Experimental results

- Gd0.8Nd0.2Co5: Curie temperature (experimental) 1000 K
- La1.37Sr1.63Mn2O7: Curie temperature (experimental) 100 K
- NdCo4B (P6/mmm, CeCo4B type): Curie temperature (experimental) 458 K
- YFe2: Curie temperature (experimental) 535 K